Values from experiment

Experiment gives Cu (film, at 190 nm) a refractive index of 0.88.
Experiment gives Y3Al5O12 (along [111]) a refractive index of 1.81.
Experiment gives MgCl2 (at 589 nm, chloromagnesite, single value) a refractive index of 1.675.
Experiments find that TiO2 (P42/mnm, rutile) has a refractive index of 2.71.
Experiments find that K2S2O8 (P-1, at 589 nm, triclinic, greatest principal value) has a refractive index of 1.5657.
Experiment gives PbMoO4 (mean index) a refractive index of 2.303.
Experiment gives Al2.4Si0.6O4.8 (at 589 nm, mullite (2:1), least principal value) a refractive index of 1.65.
Experiments find that CsTb(SO4)2(H2O)4 (P21/c, at 435 nm, least principal value) has a refractive index of 1.54.